{"formula": "KAl2Si3BO10(OH)2 (boromuscovite 1M)", "source": "experimental", "density [g/cm³]": 2.9}
{"formula": "Na3P (Na3As type, 298 K)", "source": "experimental", "density [g/cm³]": 1.74}
{"formula": "Fe (technically pure iron)", "source": "experimental", "density [g/cm³]": 7.876}
{"formula": "Pu (α, 294 K)", "source": "experimental", "density [g/cm³]": 19.8}
{"formula": "Al2O3 (α, 298 K)", "source": "experimental", "density [g/cm³]": 3.95}
{"formula": "BeO (ceramic, typical dense refractory, porosity 0-5%)", "source": "experimental", "density [g/cm³]": 3.03}
{"formula": "AlO(OH) (diaspore, 298 K)", "source": "experimental", "density [g/cm³]": 3.38}
{"formula": "(NH4)2TeS3(H2O)2", "source": "experimental", "density [g/cm³]": 2.82}